Experimental results

BN (film, hexagonal, 2.1 nm thick, suspended, CVD, in the basal plane, 300 K) by measurement -> thermal conductivity 223 W/(m K)
Zn (moderate temperatures, up to 400 F) by measurement -> thermal conductivity 116 W/(m K)
Pd0.472Cu0.528 (293 K) by measurement -> thermal conductivity 37.7 W/(m K)
Mg3Si4O10(OH)2 (polycrystal, talc, natural aggregate, density 2.79 g/cm3, 293 K) by measurement -> thermal conductivity 2.97 W/(m K)
WSe2 (monolayer, exfoliated single layer, in the basal plane, 300 K) by measurement -> thermal conductivity 36 W/(m K)
Al2O3 (ceramic, 99.5% pure, typical value, density 3.87 g/cm3) by measurement -> thermal conductivity 30 W/(m K)
Na4Al3Si3O12Cl (sodalite, 298 K) by measurement -> thermal conductivity 2.51 W/(m K)
SiC (ceramic, α, sintered with 0.4 wt% B and 0.5 wt% C, 1.9% porosity, 1273 K) by measurement -> thermal conductivity 35.7 W/(m K)
Bi2Te3 (thermoelectric grade, p- or n-type, 300 K) by measurement -> thermal conductivity 2 W/(m K)
SiO2 (quartz, approximate value for rock-forming mineral) by measurement -> thermal conductivity 7.1 W/(m K)
Ti1.008S2 (lattice part, out-of-plane direction of sample, along c, 660 K) by measurement -> thermal conductivity 1.8 W/(m K)
BaF2 (fluorite, 300 K) by measurement -> thermal conductivity 12 W/(m K)
Ti3AlC2 by measurement -> thermal conductivity 48 W/(m K)
SrZr0.8Gd0.2O2.9 (perovskite, 1473 K) by measurement -> thermal conductivity 2.45 W/(m K)
SiC (1273 K) by measurement -> thermal conductivity 41.8 W/(m K)
Ge (400 K) by measurement -> thermal conductivity 43.2 W/(m K)
Rh (294 K) by measurement -> thermal conductivity 152 W/(m K)
Ag (273 K) by measurement -> thermal conductivity 417.5 W/(m K)
PbMoO4 (I41/a, along c) by measurement -> thermal conductivity 1.5 W/(m K)
SiC (ceramic, dense, with sintering aid, 298 K) by measurement -> thermal conductivity 270 W/(m K)
BN (ceramic, hexagonal, typical recommended value, 373 K) by measurement -> thermal conductivity 34 W/(m K)
SiO2 (amorphous, 333 K) by measurement -> thermal conductivity 1.38 W/(m K)
BeO by measurement -> thermal conductivity 259 W/(m K)
C (P63/mmc, graphite, pseudo-crystal pyrolytic graphite, along c) by measurement -> thermal conductivity 7 W/(m K)
Si3N4 (ceramic, HIPed 2400 °C, perpendicular to pressing direction, 3.5 wt% Y2O3 additive, 298 K) by measurement -> thermal conductivity 102 W/(m K)
Gd (along c, 150 K) by measurement -> thermal conductivity 12 W/(m K)
Ag3Tl2Mo15S19 (Chevrel phase, total, 800 K) by measurement -> thermal conductivity 1.5 W/(m K)
HgTe (293 K) by measurement -> thermal conductivity 2.1 W/(m K)
La (purest specimen, impurity-sensitive, 4.2 K) by measurement -> thermal conductivity 9 W/(m K)
Bi0.7Sb1.3Te3 (film, across film plane, 1250 nm thick, PLD, 298 K) by measurement -> thermal conductivity 1 W/(m K)
ZrO2 (ceramic) by measurement -> thermal conductivity 2.92 W/(m K)
K2Bi8Se13 (β, n-type, undoped, 295 K) by measurement -> thermal conductivity 1 W/(m K)